Reported measurements

According to lab measurements, Cu (polycrystal, commercially pure C1100, O60 temper, 293 K) has a shear modulus of 44 GPa.

In the laboratory, Ti (α, 300 K) shows a shear modulus of 42 GPa.

According to lab measurements, TaC (face centered cubic) has a shear modulus of 207 GPa.

In the laboratory, Ru shows a shear modulus of 176 GPa.

In the laboratory, Ta (polycrystal, technically pure, vacuum-arc melted, 870 K) shows a shear modulus of 65.5 GPa.

In the laboratory, CaWO4 (tetragonal, Hill average of measured adiabatic single-crystal elastic constants, 293 K) shows a shear modulus of 37.41 GPa.

In the laboratory, Nb (298 K) shows a shear modulus of 36.94 GPa.

According to lab measurements, Pd (polycrystal, coarse-grained, 298 K) has a shear modulus of 43 GPa.

In the laboratory, Pb (approximate value) shows a shear modulus of 5.5 GPa.

In the laboratory, Al (along [100]) shows a shear modulus of 28.439 GPa.

In the laboratory, Al (fcc) shows a shear modulus of 26.4 GPa.

In the laboratory, KAlSi3O8 (K-feldspar) shows a shear modulus of 24 GPa.